Experimental results

formula & method & unit cell \\
\hline
Tl3AsMo12O40(H2O)4 (Pn-3m, Keggin structure type A, cubic) & experiment & a = 11.74 Å \\
Ti0.885Mo0.115 (P6/mmm, ω, after quenching and high-pressure soaking; composition approximate) & experiment & a = 4.591 Å, c = 2.815 Å \\